Measured properties

compound	zone-centre TO phonon (lab-measured) [meV]
InAs (300 K)	27.1
AlSb	38.7
GaAs (F-43m, zincblende)	33.2
SnTe (rock salt, 4 K)	3.2
Ga0.78In0.22As (film, InAs-like mode, 300 K)	28.5
CdS (wurtzite, 4 K)	30
TlBr (Pm-3m, CsCl type, 4 K)	5.6
CdS (mode labelled Gamma15)	30
Ge	37.3
InSb (4 K)	22.9
GaSb (F-43m, zincblende, 300 K)	27.7
Ga0.6In0.4As (film, InAs-like mode, 300 K)	28.1
Ge (optical phonon energy)	37
CdSe (P63mc, wurtzite, 4 K)	20.5
C (Fd-3m, diamond, zone-centre optical phonon, TO and LO degenerate)	165
AlN (P63mc, wurtzite)	82.6